Mg (sublimation enthalpy) | experimental | cohesive energy 146 kJ/mol
Pr (enthalpy of formation of gaseous atoms at 298 K, 298 K) | experimental | cohesive energy 355.6 kJ/mol
Te (0 K) | experimental | cohesive energy 196 kJ/mol
Se (0 K) | experimental | cohesive energy 217 kJ/mol
Ba | experimental | cohesive energy 179.5 kJ/mol
V (standard enthalpy of atomisation, 298 K) | experimental | cohesive energy 515 kJ/mol
Na (standard enthalpy of sublimation) | experimental | cohesive energy 109.5 kJ/mol
GaP | experimental | cohesive energy 697 kJ/mol